Experimental results

By experiment, one obtains for IrAsTe (pyrite-type derivative, 298 K) a density of 11.19 g/cm³.

Measurements on HgSe (F-43m, zinc blende) yield a density of 8.11 g/cm³.